formula, source, heat of fusion [kJ/mol]
Mn (enthalpy term of linear free energy of melting), experimental, 12.13
NaNCS (orthorhombic), experimental, 18.41
"Au (Fm-3m, fcc)", experimental, 12.6
ZnF2, experimental, 41.84
RbI, experimental, 22.1
"HgI2 (β (yellow, monoclinic))", experimental, 18.8
BiI3, experimental, 39.1
SbCl3, experimental, 12.97
"Ni (Fm-3m, fcc)", experimental, 18
GeBi4Te7, experimental, 263
ZnSb (rhombic), experimental, 30.8
HgI2, experimental, 19
Na, experimental, 2.52
NH4Cl (solid), experimental, 10.6
LiClO4(H2O)3, experimental, 40.6
NH2OH (solid), experimental, 16